Ta₂Re₃
Band gap: 0 eV

Rh₇B₃
Band gap: 0 eV